[measured] Co2MnGa (cubic Heusler): Curie temperature = 694 K
[measured] Ni48.6Mn32.6Ga18.8: Curie temperature = 324 K
[measured] SeCuO3 (perovskite): Curie temperature = 26 K
[measured] Fe (round figure): Curie temperature = 1000 K
[measured] BaZnFe17O27 (P63/mmc, W-type): Curie temperature = 703 K
[measured] Eu0.996La0.004O: Curie temperature = 132 K
[measured] La0.85Ba0.15MnO3: Curie temperature = 230 K
[measured] CdCr2S4 (spinel): Curie temperature = 84.5 K
[measured] La0.7Ca0.3MnO3 (perovskite): Curie temperature = 220 K
[measured] Ni: Curie temperature = 631.15 K
[measured] La0.90Sr0.10MnO3 (16O sample, oxygen-excess O3+y (cation vacancies)): Curie temperature = 302 K
[measured] Mn0.25TaS2 (P63/mmc, approximate value): Curie temperature = 80 K
[measured] VOSO4 (α, approximate, ferrimagnetic): Curie temperature = 4.2 K
[measured] Gd2(Fe0.97Mo0.03)17 (R-3m, polycrystal, rhombohedral Th2Zn17 type, nominal composition): Curie temperature = 449 K
[measured] Cr2S3 (2D thin layers): Curie temperature = 120 K
[measured] Gd2Co7B3 (P6/mmm): Curie temperature = 370 K
[measured] (Cr0.9Mn0.1)2GeC (polycrystal, MAX phase, nominal composition, minor Cr5Ge3Cx impurity): Curie temperature = 320 K
[measured] Ni2MnGa (approximate value): Curie temperature = 340 K
[measured] DyRh4B4 (I4/mmm, body-centred tetragonal, high-pressure synthesised): Curie temperature = 39 K
[measured] Dy1.111Fe4B4: Curie temperature = 9 K
[measured] LaFe11.5Si1.5 (Fm-3c, NaZn13 type): Curie temperature = 194 K
[measured] Tm2Co7B3: Curie temperature = 314 K
[measured] MnV2O4: Curie temperature = 56 K
[measured] NpMn2 (Fd-3m, cubic Laves phase (MgCu2 type)): Curie temperature = 18 K
[measured] ErRh4B4 (re-entrant, superconductivity lost on cooling): Curie temperature = 0.95 K
[measured] NpNiSi2: Curie temperature = 51.5 K
[measured] Dy (α′, mean; 89.6 K on cooling, 91.5 K on warming): Curie temperature = 90.5 K
[measured] Rb2CuCl4(H2O)2 (tetragonal): Curie temperature = 1.02 K
[measured] Cu2MnIn (Heusler): Curie temperature = 520 K
[measured] LiTbF4: Curie temperature = 2.87 K
[measured] PrSi2 (α, orthorhombic): Curie temperature = 10.5 K
[measured] Ni50Mn18.75Cu6.25Ga25 (first-order, coincides with martensitic transformation): Curie temperature = 315 K